For NbMo₆S₈, the bandgap is zero. MoAl₃ is a metal, with no bandgap.